Values from experiment

[measured] ZnS (P63mc, wurtzite): standard entropy = 58 J/(mol K)
[measured] Cs2UO4 (298 K): standard entropy = 220 J/(mol K)
[measured] AlNi (β, 298 K): standard entropy = 54 J/(mol K)
[measured] Th7Ru3 (hexagonal, 298 K): standard entropy = 379 J/(mol K)
[measured] Th (fcc, 298 K): standard entropy = 53 J/(mol K)
[measured] Na3AlF6 (monoclinic, 298 K): standard entropy = 238 J/(mol K)
[measured] TaBr5 (298 K): standard entropy = 272 J/(mol K)
[measured] LaB6 (cubic): standard entropy = 83 J/(mol K)
[measured] Mg3Si2O5(OH)4 (clinochrysotile, 298 K): standard entropy = 221 J/(mol K)
[measured] In2S3 (cubic): standard entropy = 164 J/(mol K)
[measured] Sn (silver (metallic), 298 K): standard entropy = 51 J/(mol K)
[measured] Fe3C (cementite, 298 K): standard entropy = 105 J/(mol K)
[measured] U3Si (body-centred tetragonal): standard entropy = 174 J/(mol K)
[measured] Fe2SiO4 (Pnma, fayalite, 298 K): standard entropy = 151 J/(mol K)
[measured] Fe7Se8 (α, 298 K): standard entropy = 614 J/(mol K)
[measured] PbO (red, 298 K): standard entropy = 66 J/(mol K)